- Ti0.8619Cr0.1381 (β, brine quenched, 298 K): elastic constant C11 (experimental) 139.9 GPa
- Mo (bcc, listed beside 0 K calculations): elastic constant C11 (experimental) 464.7 GPa
- Ni (298 K): elastic constant C11 (experimental) 250 GPa
- NbO2 (low-temperature phase (distorted rutile), low temperature): elastic constant C11 (experimental) 433 GPa
- CaMgSiO4 (monticellite (olivine), 298 K): elastic constant C11 (experimental) 216 GPa
- Mg2Pb: elastic constant C11 (experimental) 71.7 GPa
- Nd (hexagonal, 298 K): elastic constant C11 (experimental) 54.8 GPa
- Ag (fcc, 298 K): elastic constant C11 (experimental) 120 GPa